Researchers measured Sb (298 K) and found that its Seebeck coefficient is 40 μV/K.
Researchers measured CoSb3 (Im-3, 1e+19 carriers per cm³, skutterudite, p-type, undoped, 99.9% dense, 298 K) and found that its Seebeck coefficient is 108 μV/K.
Researchers measured Ge (2e+15 carriers per cm³, n-type, 300 K) and found that its Seebeck coefficient is -800 μV/K.
Researchers measured Ba8Ga14Si31 (2.3e+21 carriers per cm³, type I clathrate, n-type, 298 K) and found that its Seebeck coefficient is -50 μV/K.
When Zn (in the basal plane, 273 K) is measured, the Seebeck coefficient is 2.1 μV/K.
When Bi2(Te0.93Se0.07)3 (film, 3.4e+19 carriers per cm³, n-type, 298 K) is measured, the Seebeck coefficient is -208 μV/K.
Researchers measured Cu2Te1.025 (p-type, hole concentration 6.5-8.0e20 per cm3, 298 K) and found that its Seebeck coefficient is 40 μV/K.
Researchers measured Hf (older Pb reference scale, 200 K) and found that its Seebeck coefficient is 3.7 μV/K.